formula & method & unit cell \\
\hline
NaLi(NH2BH3)2 (triclinic) & experiment & a = 5.02 Å, b = 7.12 Å, c = 8.92 Å \\
GaN (strain-free, undoped bulk HVPE) & experiment & a = 3.189 Å, c = 5.185 Å \\
YPt2Al3 (YPt2Al3 type) & experiment & a = 10.807 Å, b = 18.72 Å, c = 4.13 Å \\
NdRh4B4 (P42/nmc, CeCo4B4 type) & experiment & a = 5.333 Å, c = 7.468 Å \\
KMn4(PO4)3 (Pmcn setting) & experiment & a = 6.55 Å, b = 16.028 Å, c = 9.977 Å \\
ZrS2 (P-3m1, C6 (CdI2 type), 298 K) & experiment & a = 3.66 Å, c = 5.85 Å \\
GdFe1.2Al0.8 (P63/mmc, MgZn2 type (C14)) & experiment & c = 8.73 Å \\
Sr1.5La0.5MnO4 (I4/mmm, powder, K2NiF4 type, 160 K) & experiment & a = 3.853 Å, c = 12.39 Å \\
TiH2 (fcc, made by self-propagating combustion synthesis) & experiment & a = 4.44 Å \\
Dy4Rh7Ge6 (Im-3m, U4Re7Si6 type) & experiment & a = 8.326 Å \\
Ba7.98Ga15.92Ge0.03Sn30.08 (I-43m, type-VIII clathrate, n-type, Sn flux, 300 K) & experiment & a = 11.599 Å \\
Cu2Se (cubic) & experiment & a = 5.852 Å \\
NiSb2 (marcasite, 298 K) & experiment & c = 3.832 Å \\
K2UF6 (Fm-3m, α, cubic fluorite) & experiment & a = 5.934 Å \\
Ti2O (hexagonal) & experiment & a = 2.959 Å, c = 4.845 Å \\
Pb2Ca6(SO4)2(OH)2Mn(Si3O9)2(H2O)4 (roeblingite) & experiment & a = 13.208 Å, b = 8.287 Å, c = 13.089 Å \\
Ni12P5 (Ni12P5 LT, annealed at 850 C, multiphase sample) & experiment & a = 8.65 Å \\
Er10Ni9In20 (Ho10Ni9In20 type) & experiment & a = 13.25 Å, c = 9.075 Å \\
HNdTiO4 (P4/nmm, deuterated, DNdTiO4) & experiment & a = 3.704 Å, c = 12.088 Å \\
Hf2Ir (Fd-3m, Ti2Ni type) & experiment & a = 12.352 Å \\
NiWO4 (monoclinic) & experiment & b = 5.66 Å, c = 4.93 Å \\
GaN (film, cubic, (111) film on (111) GaAs) & experiment & a = 4.52 Å \\
As (ε, oC8, phase stable above 448 C) & experiment & a = 3.62 Å, b = 10.85 Å, c = 4.48 Å \\
Hf46Rh54 (tetragonally distorted CsCl type) & experiment & a = 3.268 Å, c = 3.15 Å \\
Cd3Nb (Pm-3m, ordered Cu3Au type) & experiment & a = 4.215 Å \\
VO2 (P42/mnm, rutile) & experiment & a = 4.54 Å \\
AgCrO2 (R-3m, delafossite type) & experiment & a = 2.985 Å, c = 18.51 Å \\
HfBe13 (Fm-3c, NaZn13 type) & experiment & a = 10.01 Å \\
Ca3PbZn4(SiO4)4 (esperite, B-centred cell) & experiment & a = 17.628 Å, b = 8.27 Å, c = 30.52 Å \\
Al18Si12N8O39 (X-phase, monoclinic, monoclinic cell) & experiment & a = 9.728 Å, b = 8.404 Å, c = 9.572 Å \\
BaGeOS2 (orthorhombic) & experiment & a = 4.887 Å \\
Ni0.555Ti0.156Fe2.289O4 (Fd-3m, polycrystal, spinel, 298 K) & experiment & a = 8.373 Å \\